Laboratory data

## Fe (ingot iron, commercial purity)
Experimental results
thermal conductivity: 66 W/(m K)

## Au0.561Ag0.439 (273 K)
Experimental results
thermal conductivity: 60 W/(m K)

## AlN (ceramic, sintered with 5% YF3, yttrium aluminate second phase)
Experimental results
thermal conductivity: 185 W/(m K)

## SiO2 (amorphous, approximate typical value)
Experimental results
thermal conductivity: 1.4 W/(m K)

## Mo (293 K)
Experimental results
thermal conductivity: 147 W/(m K)

## Ti (solid at melting point, 1958 K)
Experimental results
thermal conductivity: 31 W/(m K)

## Zn (173 K)
Experimental results
thermal conductivity: 114 W/(m K)

## Mg (P63/mmc, hcp, 473 K)
Experimental results
thermal conductivity: 151 W/(m K)

## CdSb (polycrystal, p-type, undoped, 298 K)
Experimental results
thermal conductivity: 1.09 W/(m K)

## Lu (along c, 273 K)
Experimental results
thermal conductivity: 23 W/(m K)

## Y3Al5O12
Experimental results
thermal conductivity: 10 W/(m K)

## Fe (373 K)
Experimental results
thermal conductivity: 67.5 W/(m K)

## CdTe (F-43m, 300 K)
Experimental results
thermal conductivity: 6.3 W/(m K)

## AgI (β, hexagonal, 300 K)
Experimental results
thermal conductivity: 0.4 W/(m K)

## PuP (923 K)
Experimental results
thermal conductivity: 7.95 W/(m K)

## FeSi2 (300 K)
Experimental results
thermal conductivity: 4 W/(m K)

## Al2O3 (R-3c, sapphire, along a, 310.9 K)
Experimental results
thermal conductivity: 32.4 W/(m K)

## Al (rounded value)
Experimental results
thermal conductivity: 220 W/(m K)

## Sc2O3 (Ia-3, cubic)
Experimental results
thermal conductivity: 18 W/(m K)

## Ga2O3 (β, along [001], 300 K)
Experimental results
thermal conductivity: 13.7 W/(m K)

## Ni (103 K)
Experimental results
thermal conductivity: 156 W/(m K)

## Fe (Im-3m, α (bcc), 293 K)
Experimental results
thermal conductivity: 75.2 W/(m K)

## TiO2 (polycrystal, sample density 4.175 g/cm3, 800 K)
Experimental results
thermal conductivity: 3.94 W/(m K)

## V (473 K)
Experimental results
thermal conductivity: 33 W/(m K)